Measurements on GaAs (deep acceptor (hole trap HL1), thermal emission energy, for Cr) yield a defect level above the valence band of 0.886 eV.
By experiment, one obtains for SiC (R3m, 15R, acceptor, for Al) a defect level above the valence band of 0.24 eV.